CdCr2O4 (spinel) | measured | magnetic order antiferromagnetic
USb2 (P4/nmm, ZrSiS type) | measured | magnetic order antiferromagnetic
TbRh2Ge2 | measured | magnetic order antiferromagnetic
Fe0.0265Pd0.9735 | measured | magnetic order ferromagnetic
Pr0.1Sr0.9MnO3 (coexisting G-type and C-type phases, about 50:50) | measured | magnetic order antiferromagnetic
LuMnO3 (P63cm, hexagonal, noncollinear) | measured | magnetic order antiferromagnetic
MnNi3 (ordered structure) | measured | magnetic order ferromagnetic
NdRu2Ge2 (below 10 K; sine-modulated at higher temperature) | measured | magnetic order ferromagnetic